composition, source, temperature slope of the gap [meV/K]
ZnTe (zincblende), experimental, -0.55
ZnS, experimental, -0.53
Si (linear fit to experimental gap data), experimental, -0.284
Sb2Se3 (Pnma), experimental, -0.7
InP (300 K), experimental, -0.29
Ag2O (Pn-3m), experimental, -2
"As2Te3 (amorphous, film, optical (Tauc) gap, optical absorption)", experimental, -0.5
"Te (from absorption edge, low accuracy, optical absorption edge shift, 78 to 402 K)", experimental, -0.07
"AlSb (F-43m, zincblende, indirect gap, 300 K)", experimental, -0.35
"AgInSe2 (reflectivity, 80 to 300 K)", experimental, 0
"InAs (optical absorption edge, 80 to 298 K)", experimental, -0.28
"Ba3(B3O6)2 (β, indirect, optical absorption edge, 288 to 363 K)", experimental, -0.65